| Compound | $E_g$ (eV) |
|---|---|
| Gd4GaSbS9 | 2.41 |
| cobalt triantimonide (CoSb3) | 0.23 |